Experimental results

[lab-measured] Sr(NO3)2 (Pa-3): density = 2.986 g/cm³
[lab-measured] NdCoO3 (perovskite, from unit-cell volume): density = 7.738 g/cm³
[lab-measured] PaO (Fm-3m, B1): density = 13.4 g/cm³
[lab-measured] CdS (greenockite): density = 4.82 g/cm³
[lab-measured] Na2Mg4Mn12As2Si12O43(OH)6 (johninnesite, calculated from X-ray cell): density = 3.51 g/cm³
[lab-measured] YB6 (cubic): density = 3.72 g/cm³
[lab-measured] K3PO4 (rhombic, specific gravity): density = 2.564 g/cm³
[lab-measured] SmOBr: density = 6.616 g/cm³